Reported measurements

- Tc2Al3 (P-3m1, Ni2Al3 type): unit cell (measured) a = 4.16 Å, c = 5.13 Å
- RbAg4I5 (P321, trigonal low-temperature phase, phase stable below 121.8 K): unit cell (measured) a = 15.78 Å, c = 19.32 Å
- FeSO4(H2O)4 (rozenite): unit cell (measured) a = 5.945 Å, b = 13.59 Å, c = 7.94 Å
- InSnPb2BiS7 (abramovite, pseudo-tetragonal subcell, triclinic, noncommensurate structure): unit cell (measured) a = 23.4 Å, b = 5.77 Å, c = 5.83 Å
- HfB2 (P6/mmm, AlB2 type): unit cell (measured) a = 3.142 Å, c = 3.476 Å
- Cu3PS3Se (orthorhombic): unit cell (measured) a = 7.371 Å, b = 6.421 Å, c = 6.156 Å
- CuFe2S3 (cubanite, orthorhombic): unit cell (measured) a = 6.46 Å, b = 11.12 Å, c = 6.23 Å
- PrInAu (P-62m, powder, Fe2P type): unit cell (measured) a = 7.688 Å
- SiC (P63mc, 2H (wurtzite)): unit cell (measured) a = 3.08 Å, c = 5.05 Å
- P2O5 (third orthorhombic modification (III)): unit cell (measured) a = 9.23 Å, b = 7.18 Å, c = 4.94 Å
- KAl(SO4)2 (P321, anhydrous alum, trigonal P321): unit cell (measured) a = 4.709 Å, c = 7.984 Å
- (PbS)1.12VS2 (monoclinic misfit layer, VS2 sublattice): unit cell (measured) c = 23.579 Å
- Ga2Br3: unit cell (measured) a = 12.537 Å, b = 15.474 Å, c = 12.534 Å
- Mg2GeO4 (Fd-3m, spinel, high-pressure phase): unit cell (measured) a = 8.255 Å
- Ti2AlN (H phase, 298 K): unit cell (measured) a = 2.989 Å, c = 13.614 Å
- Ce37(Fe4B4)33 (P42/n): unit cell (measured) a = 7.09 Å, c = 129.04 Å
- Ca5Si6O16(OH)2(H2O)5 (clinotobermorite): unit cell (measured) a = 11.331 Å, b = 7.353 Å, c = 22.67 Å
- Mo2Ba(P2O7)2: unit cell (measured) a = 10.814 Å, b = 10.641 Å, c = 9.821 Å
- SrUF6 (P-3c1, LaF3 type): unit cell (measured) a = 7.122 Å, c = 7.293 Å
- Li2GeO3 (orthorhombic): unit cell (measured) a = 9.62 Å, b = 5.478 Å, c = 4.836 Å
- YbBa2Cu3O7 (orthorhombic): unit cell (measured) b = 3.884 Å
- CeAu0.75Ga3.25 (I4/mmm, Al4Ba type): unit cell (measured) a = 4.343 Å, c = 10.641 Å
- XeF2 (tetragonal): unit cell (measured) a = 4.315 Å, c = 6.99 Å
- CsReCl4 (orthorhombic): unit cell (measured) a = 14.08 Å, b = 14 Å, c = 10.69 Å